Measured properties

Task: give the experimental result for Ni (film, at 617 nm).
Answer: reflectance 68 %

Task: give the experimental result for InP (F-43m, at 826.6 nm, zincblende, calculated from measured n and k).
Answer: reflectance 30 %

Q: What reflectance has been measured for PbCO3 (at 22000 nm, cerussite, along b)?
A: 8.1 %.

Task: give the experimental result for Pd2SnCu (Pmmm, at 640 nm, cabriite, R1, polarised, natural mineral).
Answer: reflectance 53 %

Q: What reflectance has been measured for Al0.804Ga0.196As (at 826.6 nm, pseudo-optical function, no surface overlayer correction)?
A: 26 %.

Q: What reflectance has been measured for Cu (film, at 220 nm, freshly evaporated mirror coating)?
A: 40 %.

Task: give the experimental result for SrTiO3 (at 28500 nm, reststrahlen peak maximum, 298 K).
Answer: reflectance 95 %

Q: What reflectance has been measured for MnO(OH) (P21/c, manganite, visible light)?
A: 15 %.

Task: give the experimental result for Pd9Te4 (P21/c, at 640 nm, telluropalladinite, polished section).
Answer: reflectance 56 %

Q: What reflectance has been measured for As (R-3m, at 400 nm, native arsenic, A7 rhombohedral, R2, higher of two polarised values)?
A: 58 %.

Task: give the experimental result for ZrSiO4 (at 22000 nm, zircon, natural crystal, in the basal plane).
Answer: reflectance 25 %

Q: What reflectance has been measured for PbSe (Fm-3m, at 640 nm, clausthalite)?
A: 47 %.